Values from experiment

[lab-measured] Be (273 to 373 K): thermal conductivity = 167 W/(m K)